In the laboratory, Cu (polycrystal, 500 K) shows a resistivity of 3.1 μΩ cm.
In the laboratory, Al (293 K) shows a resistivity of 2.8 μΩ cm.
According to lab measurements, Cd (conductivity, 273 K) has a resistivity of 6.7 μΩ cm.
In the laboratory, ZrB2 (probably sintered sample, 298 K) shows a resistivity of 17 μΩ cm.